## Ag2Se (1.5e+18 carriers per cm³, β, n-type, listed composition Ag2.09Se0.91, 298 K)
Experimental results
Seebeck coefficient: -200 μV/K

## BaCuTeF (P4/nmm, film, 1.7e+20 carriers per cm³, p-type polycrystalline film, 298 K)
Experimental results
Seebeck coefficient: 130 μV/K

## Bi2Se1.5Te1.5 (1.2e+19 carriers per cm³, n-type, zone-melted bulk, 298 K)
Experimental results
Seebeck coefficient: -193 μV/K

## Ba0.06Yb0.09Co3.95Fe0.05Sb12 (Im-3, 3.6e+20 carriers per cm³, filled skutterudite, n-type, 298 K)
Experimental results
Seebeck coefficient: -135.6 μV/K

## CeFe3.5Co0.5Sb12 (Im-3, polycrystal, 5.7e+21 carriers per cm³, filled skutterudite, p-type, 98% dense, 298 K)
Experimental results
Seebeck coefficient: 76 μV/K

## Sb2Te3 (film, 8.5e+19 carriers per cm³, p-type, no Te nanoparticles)
Experimental results
Seebeck coefficient: 121 μV/K

## V (polycrystal, 1300 K)
Experimental results
Seebeck coefficient: 9.5 μV/K

## Pt (2000 K)
Experimental results
Seebeck coefficient: -31.23 μV/K